K₃GeS₃(OH)(H₂O) is a wide-gap material. Its gap is approximately 3.7 eV.

Ag₂PbGeS₄ is known to have a gap of about 1.68 eV.